Laboratory data

In the laboratory, Ag0.983Pt0.017 (formula converted from nominal weight percent) shows a resistivity of 3.5 μΩ cm. In the laboratory, Fe (273 K) shows a resistivity of 8.81 μΩ cm. According to lab measurements, Au0.558Pd0.442 (70 wt% Au, 400 K) has a resistivity of 19.67 μΩ cm. In the laboratory, W (500 K) shows a resistivity of 11 μΩ cm. According to lab measurements, Ag (electrical conductivity, 293 K) has a resistivity of 1.63 μΩ cm. In the laboratory, Mo (Im-3m, bcc, 300 K) shows a resistivity of 5.78 μΩ cm. According to lab measurements, Mn (298 K) has a resistivity of 139.2 μΩ cm. In the laboratory, Pt (1200 K) shows a resistivity of 39.4 μΩ cm. In the laboratory, Cu0.046Ni0.954 (5 wt% Cu, 293 K) shows a resistivity of 12.5 μΩ cm. In the laboratory, Bi (pure sample, 273 K) shows a resistivity of 110 μΩ cm. In the laboratory, Ni3Al (1000 K) shows a resistivity of 73.02 μΩ cm. According to lab measurements, Hg (rhombohedral, mean over crystal directions, 227.6 K) has a resistivity of 21.2 μΩ cm.